Laboratory data

CuBr (F-43m, sphalerite, 298 K) | measured | unit cell a = 5.69 Å
Fe35Ni25Co15Cr20Al5 (polycrystal, fcc, annealed at 900 C for 100 h and 1000 C for 50 h) | measured | unit cell a = 3.59 Å
AgFe8S8 (Fm-3m, argentopentlandite) | measured | unit cell a = 10.52 Å
BaCuO2 (body-centered cubic, nominal BaCuO2+x) | measured | unit cell a = 18.3 Å